Experimental results

Si ((111) face, n-type; extrapolated to ideality factor 1.01, not corrected for image-force lowering; from I/V at 100-350 K, with Au) | measured | Schottky barrier for electrons 0.86 eV
CdS (with Pb, 300 K) | measured | Schottky barrier for electrons 0.59 eV
SiC ((1-100) face, 4H, n-type, not corrected for image-force lowering, with Pt) | measured | Schottky barrier for electrons 1.62 eV
Si (n-type, with CoSi2) | measured | Schottky barrier for electrons 0.61 eV